Fe (α, torsion modulus, rod axis along given direction, along [111]) | experimental | shear modulus 59.82 GPa